Experimental results

- RbI (at 632.8 nm): refractive index (experimental) 1.64
- GaP (at 600 nm): refractive index (experimental) 3.35
- GaP (at 413.3 nm): refractive index (experimental) 4.081
- TiO2 (film, visible range): refractive index (experimental) 2.4
- KAlSi3O8 (at 589 nm, microcline, single tabulated index): refractive index (experimental) 1.526
- K3Li2Nb5O15 (at 632.8 nm, along c, 303 K): refractive index (experimental) 2.163
- CaTiOSiO4 (at 589 nm, titanite, natural, 40.89% TiO2, no Fe2O3 or Al2O3, least principal value): refractive index (experimental) 1.901
- SiO2 (quartz, green light, in the basal plane): refractive index (experimental) 1.546
- PbF2 (film, at 550 nm, evaporated): refractive index (experimental) 1.75
- ZnGeN2 (film, at 632.8 nm, along c): refractive index (experimental) 2.46
- (UO3)3(H2O)5 (at 589 nm, middle principal value): refractive index (experimental) 1.822
- SrNi(CN)4(H2O)5 (at 589 nm, middle principal value): refractive index (experimental) 1.612
- GaP (at photon energy near the band gap, 300 K): refractive index (experimental) 3.3
- As2S3 (amorphous, typical value): refractive index (experimental) 2.6
- NaB5O8(H2O)5 (at 589 nm, least principal value, 298 K): refractive index (experimental) 1.43
- ZnF2(H2O)4 (at 589 nm, middle principal value): refractive index (experimental) 1.468
- CdS (at 10600 nm, in the basal plane): refractive index (experimental) 2.226
- (NH4)2UO2(NO3)4(H2O)2 (at 589 nm, least principal value): refractive index (experimental) 1.498
- Zn5CaFe2(AsO4)6(H2O)14 (at 589 nm, fahleite, least principal value): refractive index (experimental) 1.628
- ZnS (film, at 550 nm, wavelength approximate): refractive index (experimental) 2.3
- GaAs (F-43m, at 870 nm, zincblende): refractive index (experimental) 3.6
- NH4H2PO4 (at 347 nm, along c, 293 K): refractive index (experimental) 1.5
- KFeSi3O8 (at 589 nm, iron-microcline, least principal value): refractive index (experimental) 1.585
- Be3Al2Si6O18 (at 589 nm, beryl, synthetic, pink core and green rind, probably Cr and Mn doped, along c): refractive index (experimental) 1.559
- SiO2 (amorphous, film, CVD from SiCl2H2 + N2O at 900 °C): refractive index (experimental) 1.46
- MgO (at 656.3 nm, 297.65 K): refractive index (experimental) 1.7334
- Mg2Al3Si5AlO18 (at 589 nm, cordierite, least principal value): refractive index (experimental) 1.52
- Mg1.86Fe0.14SiO4 (Pnma, at 589 nm, olivine, greatest principal value): refractive index (experimental) 1.685
- Bi3O(AsO4)2OH (at 589 nm, least principal value): refractive index (experimental) 2.13
- ThAl(UO2)7(PO4)4O2(OH)5(H2O)15 (P-1, at 589 nm, althupite, triclinic, middle principal value): refractive index (experimental) 1.661
- SiO2 (amorphous, at 632.8 nm, fused quartz, 293 K): refractive index (experimental) 1.4571
- KBr (at 600 nm): refractive index (experimental) 1.555